{"formula": "SiC (CVD material)", "source": "experimental", "density [g/cm³]": 3.2}
{"formula": "Al0.6V8O20(H2O)9 (C2/c, bariandite, from X-ray cell)", "source": "experimental", "density [g/cm³]": 2.5}
{"formula": "Si (diamond)", "source": "experimental", "density [g/cm³]": 2.3}
{"formula": "Mn(OH)2 (P-3m1, pyrochroite, artificial crystals, specific gravity, 286 K)", "source": "experimental", "density [g/cm³]": 3.3}
{"formula": "HgBr2", "source": "experimental", "density [g/cm³]": 6}
{"formula": "SnO2 (P42/mnm, cassiterite, X-ray density)", "source": "experimental", "density [g/cm³]": 7}
{"formula": "Fe2B(PO4)3 (hexagonal, calculated from X-ray cell)", "source": "experimental", "density [g/cm³]": 3.3}
{"formula": "PtAs2 (sperrylite, 298 K)", "source": "experimental", "density [g/cm³]": 11}